Laboratory data

Measurements on Au (5p3/2, for Au) yield a core-level binding energy of 58 eV.

By experiment, one obtains for Sn (3p3/2, for Sn) a core-level binding energy of 714.5 eV.

Measurements on Ba (3d5/2, for Ba) yield a core-level binding energy of 780.2 eV.

Measurements on Sn (3s, for Sn) yield a core-level binding energy of 883.9 eV.

By experiment, one obtains for LiOH (1s, for Li) a core-level binding energy of 54.9 eV.

Measurements on Ba (5p1/2, for Ba) yield a core-level binding energy of 16.8 eV.

By experiment, one obtains for B4.55C (polycrystal, rhombohedral, B 1s, B-C bonded component, for B) a core-level binding energy of 188.5 eV.

Measurements on C (graphite, 1s, surface cleaved in vacuum, for C) yield a core-level binding energy of 284.5 eV.